formula	elastic constant C11 (experimental) [GPa]
GaN (hexagonal)	377
PbMoO4 (wulfenite, 298 K)	108
B (R-3m, β-B)	467
LiNbO3 (R3c, congruent composition)	201.8
Sn (white tin, tetragonal, 288 K)	75.29
CoO (110 K)	307
ZnS (cubic, 293 K)	104.6
KH2PO4	71.2
Al72Pd19.5Mn8.5 (quasicrystal)	218
Fe (Fm-3m, γ (fcc), adiabatic, approximate, 1428 K)	154
LiNbO3 (299 K)	198.39
Cu0.91Zn0.09 (α)	157.1
C (diamond, 293 K)	1076
KBr (295 K)	34.8
Rh	413
NaNO2	30.6